Measured properties

| composition | density [g/cm³], lab-measured |
|---|---|
| Fe3Al2Si3O12 (almandite, 298 K) | 4.318 |
| Na2Mg3Fe2Si8O22(OH)2 (C2/m, magnesioriebeckite, 298 K) | 3.102 |
| MgAl2O4 (298 K) | 3.582 |
| PbTe (Fm-3m, NaCl type, X-ray density from lattice constant) | 8.25 |
| Ge (73 K) | 5.339 |
| VO (Fm-3m, rock salt, highly defective lattice, about 15% below X-ray density, 298.15 K) | 5.55 |
| Ta3Si (P42/n, PTi3 type) | 14.11 |
| CeC2 (I4/mmm, tetragonal, CaC2 type) | 5.56 |